Task: give the experimental result for Ho4Si2O7N2.
Answer: unit cell a = 7.57 Å, b = 10.46 Å, c = 10.81 Å

Q: What unit cell has been measured for Na3P3O9(H2O)?
A: a = 8.53 Å, b = 13.21 Å, c = 7.58 Å.

Task: give the experimental result for NaBr (fcc, extrapolated from room temperature to static limit, zero-point motion removed, 0 K).
Answer: unit cell a = 5.9 Å

Task: give the experimental result for Fe3N (hexagonal, hcp iron subcell).
Answer: unit cell a = 2.7 Å

Q: What unit cell has been measured for AgInSe2 (I-42d, chalcopyrite)?
A: c = 11.72 Å.

Q: What unit cell has been measured for Y(OH)3?
A: a = 6.25 Å, b = 6.01 Å, c = 15.4 Å.

Task: give the experimental result for Ba3(P3O9)2(H2O)4 (monoclinic).
Answer: unit cell a = 16.09 Å, b = 8.37 Å, c = 7.72 Å

Q: What unit cell has been measured for FeCl3 (R-3, BiI3 type, 4 K)?
A: a = 6.07 Å, c = 17.44 Å.